Measured properties

formula	unit cell (measured)
LaTl (Pm-3m, CsCl type)	a = 3.91 Å
Mn3Si2O5(OH)4 (powder, caryopilite 1M, natural mineral, subcell of modulated structure)	a = 5.69 Å, b = 9.86 Å, c = 7.51 Å
MgSiO3 (R-3, akimotoite (ilmenite type), 298 K)	a = 4.74 Å, c = 13.55 Å
PbU2Se5 (orthorhombic, alternative setting, a and b interchanged)	a = 7.79 Å, b = 8.61 Å
ZnLu2S4 (olivine type)	a = 13.22 Å
BeO (P63mc, wurtzite, 298 K)	a = 2.7 Å, c = 4.38 Å
CaTiO3 (Pm-3m, cubic perovskite, pseudocubic)	a = 3.85 Å
La2MgNi9 (R-3m, PuNi3 type, annealed single-phase alloy)	a = 5.04 Å, c = 24.36 Å